Laboratory data

formula	Debye temperature (lab-measured) [K]
Br2 (solid, valid for 0-20 K, calorimetric)	111